Values from experiment

compound & method & saturation magnetisation [T] \\
\hline
Fe0.513Co0.487 (50Fe-50Co by weight) & experiment & 2.46 \\
Ni0.8Au0.2 (film, fcc, 1150 Å thick film, 298 K) & experiment & 0.225 \\